Values from experiment

Ag0.879Pt0.121 (polycrystal, annealed) by measurement -> Vickers hardness 55 kgf/mm²
CaSiO3 (amorphous, glass) by measurement -> Vickers hardness 620 kgf/mm²
Zr(Fe0.625Cr0.375)2 (polycrystal, hexagonal ZrCr2 type, continuous layer in electron-beam-heated diffusion couple, approximate composition) by measurement -> Vickers hardness 1000 kgf/mm²
Ni (polycrystal, electrolytic grade, cold rolled then annealed at 550 °C, 298 K) by measurement -> Vickers hardness 70 kgf/mm²
Pt0.848Ir0.152 by measurement -> Vickers hardness 160 kgf/mm²
V (bcc) by measurement -> Vickers hardness 125 kgf/mm²
FeZn7 (δ1, HV0.05, middle of δ1 layer in hot-dip galvanized coating) by measurement -> Vickers hardness 284 kgf/mm²
Al2O3 (ceramic, HV0.1, medical grade, grain size 4.5 um) by measurement -> Vickers hardness 1800 kgf/mm²
TiC by measurement -> Vickers hardness 2400 kgf/mm²
Pd (fcc, as-cast) by measurement -> Vickers hardness 44 kgf/mm²
Ir (fcc, 298 K) by measurement -> Vickers hardness 190 kgf/mm²
ZrC (face-centred cubic, microhardness) by measurement -> Vickers hardness 2600 kgf/mm²